formula & method & density [g/cm³] \\
\hline
W (bcc, 298 K) & experiment & 19.4 \\
N2H5N5 (solid) & experiment & 1.62 \\
CoO(OH) & experiment & 4.6 \\
CrB (Cmcm, orthorhombic, Bf type, calculated from lattice constants) & experiment & 6.11 \\
B (other of two forms, form not identified, 293 K) & experiment & 2.45 \\
KHCO3 (specific gravity) & experiment & 2.17 \\
C (Fd-3m, diamond) & experiment & 3.508 \\
Mg3Al2(SiO4)3 (garnet) & experiment & 3.582 \\
BaFe7O11 (Y, 298 K) & experiment & 5.39 \\
Zr (commercially pure, grade 702) & experiment & 6.5 \\
Cu2CdSnSe4 (tetragonal, calculated from lattice parameters) & experiment & 5.78 \\
NbC (Fm-3m, B1 (rock salt)) & experiment & 7.78 \\